Experiments find that PbSe (Fm-3m, cubic, 77 K) has a hole mobility of 13700 cm²/(V s).
Experiment gives InSb (approximate, depends on doping and preparation) a hole mobility of 1250 cm²/(V s).
Experiments find that Bi2Te3 (1.1e+19 carriers per cm³, tetradymite-type, p-type, in the basal plane, Hall, 300 K) has a hole mobility of 351 cm²/(V s).
Experiment gives Ge (Fd-3m, diamond, acceptor density about 1e15 cm-3, 300 K) a hole mobility of 1900 cm²/(V s).
Experiments find that Si (film, (111) film over 4 um thick on (0001) sapphire) has a hole mobility of 200 cm²/(V s).
Experiments find that ZnGeP2 (2.5e+14 carriers per cm³, chalcopyrite, p-type, Se-doped, Hall, 300 K) has a hole mobility of 0.5 cm²/(V s).
Experiment gives Si (film, 8.1e+17 carriers per cm³, p-type, B-doped, MBE epilayer, Hall) a hole mobility of 126 cm²/(V s).
Experiments find that C (diamond, p-type layer, approximate value, Hall) has a hole mobility of 2000 cm²/(V s).
Experiment gives Ge (lattice mobility, 300 K) a hole mobility of 1900 cm²/(V s).
Experiment gives CuGaO2 (film, p-type, sol-gel) a hole mobility of 0.23 cm²/(V s).
Experiments find that CuScO2 (film, 1.1e+17 carriers per cm³, p-type, polymer assisted deposition) has a hole mobility of 53 cm²/(V s).
Experiments find that Ba7.77Eu0.12Ga15.83Sn30.39 (I-43m, 1e+20 carriers per cm³, type-VIII clathrate, p-type, Ga flux, Hall, 300 K) has a hole mobility of 6.4 cm²/(V s).
Experiment gives Si0.873Ge0.127 (p-type, acceptors 1.4e16 cm-3, relaxed, drift, 300 K) a hole mobility of 303 cm²/(V s).
Experiments find that ZnO (film, 1.5e+16 carriers per cm³, p-type, N-doped, grown on sapphire, Hall) has a hole mobility of 12 cm²/(V s).
Experiment gives Ge (maximum value) a hole mobility of 1900 cm²/(V s).
Experiment gives PbTe (1.1e+19 carriers per cm³, p-type, carrier density from 77 K Hall coefficient, Hall, 296 K) a hole mobility of 887 cm²/(V s).